Reported measurements

Experiment gives Si (amorphous, at 206.6 nm, sensitive to preparation and hydrogen content) an extinction coefficient of 2.3.
Experiments find that InP (at 206.6 nm, 300 K) has an extinction coefficient of 2.114.
Experiments find that W (at 10300 nm, 298 K) has an extinction coefficient of 46.4.
Experiment gives Ti (at 4762 nm) an extinction coefficient of 10.5.
Experiment gives Si (at 600 nm) an extinction coefficient of 0.025.
Experiments find that VSi2 (P6222, at 253 nm, C40, in the basal plane) has an extinction coefficient of 3.265.
Experiment gives Al (at 365 nm) an extinction coefficient of 4.43.
Experiment gives Sn (at 257 nm, bulk metal) an extinction coefficient of 3.333.
Experiment gives HfSi2 (film, at 1549.8 nm, polycrystalline film) an extinction coefficient of 2.036.
Experiment gives Zn (at 633 nm) an extinction coefficient of 5.7.
Experiments find that Rb (at 633 nm) has an extinction coefficient of 1.53.
Experiment gives Fe2O3 (R-3c, at 589 nm, hematite, in the basal plane) an extinction coefficient of 0.42.
Experiment gives C (monolayer, at 550 nm, graphene, on SiO2) an extinction coefficient of 1.1.
Experiments find that Ge4Sb2Te7 (film, at 405 nm, crystalline phase, 298 K) has an extinction coefficient of 3.
Experiment gives As2Se3 (at 636 nm, along a) an extinction coefficient of 0.02.
Experiments find that Al (film, at 1500 nm, unannealed film, 89% dense, 295 K) has an extinction coefficient of 12.1.